Laboratory data

- BeO (ceramic, at 1 MHz, 99.5% pure, dense ceramic, 298 K): static permittivity (measured) 6.4
- (Pb0.94Sr0.06)(Ti0.47Zr0.53)O3 (ceramic, perovskite, poled ceramic, along poling axis, constant stress, along c, 298 K): static permittivity (measured) 1300
- CaTi0.3Mg0.2333Nb0.4667O3 (ceramic, microwave frequency): static permittivity (measured) 42
- BaTiO3 (ceramic, poled, constant stress, perpendicular to poling axis, 298 K): static permittivity (measured) 1623
- BaTiO3 (along c, 298 K): static permittivity (measured) 150
- Sr0.50Ba0.50Nb2O6 (at 10 kHz, along c): static permittivity (measured) 500
- Ca2.7Ba0.3ZnNb2O9 (ceramic, microwave frequency): static permittivity (measured) 36
- Ba2NaNb5O15 (orthorhombic, at 1.6 kHz, Y axis, along b, 298 K): static permittivity (measured) 228
- MgO (substrate at microwave frequency): static permittivity (measured) 9.65
- Ta2O5 (amorphous, film, at 1 MHz, sputtered film, possibly raised by leakage): static permittivity (measured) 30.9
- PbTiO3 (film, polycrystalline sputtered film on Pt, 298 K): static permittivity (measured) 200
- Y2BaCu0.25Ni0.75O5 (ceramic, at 12.5 GHz): static permittivity (measured) 8.6